composition, source, heat of fusion [kcal/mol]
Mg2Pb, lab-measured, 9.4
"H2O (ice, 273 K)", lab-measured, 1.44
Co (γ), lab-measured, 3.7
"Si (Fd-3m, diamond (A4))", lab-measured, 11.95
Ni, lab-measured, 4.34